Laboratory data

- Ag (Fm-3m, fcc, enthalpy of atomization): cohesive energy (experimental) 68 kcal/mol
- Rb (heat of sublimation to free atoms, 298 K): cohesive energy (experimental) 20.5 kcal/mol
- Rn: cohesive energy (experimental) 4.66 kcal/mol
- Eu (enthalpy of atomisation at 298 K, 298 K): cohesive energy (experimental) 42.4 kcal/mol
- Rb (Im-3m, bcc, heat of atomization at 0 K, 0 K): cohesive energy (experimental) 19.6 kcal/mol
- Zn (heat of sublimation to free atoms, 298 K): cohesive energy (experimental) 31.2 kcal/mol
- Po (heat of formation of gaseous atoms): cohesive energy (experimental) 34 kcal/mol
- Sr (standard enthalpy of formation of gaseous atoms): cohesive energy (experimental) 39 kcal/mol
- Au (heat of sublimation, 0 K): cohesive energy (experimental) 91 kcal/mol
- Cs (bcc, enthalpy of atomization at 298 K, 298 K): cohesive energy (experimental) 18.7 kcal/mol
- Sb (sublimation enthalpy at 298 K, 298 K): cohesive energy (experimental) 63 kcal/mol
- U (heat of atomization at 298 K, 298 K): cohesive energy (experimental) 125 kcal/mol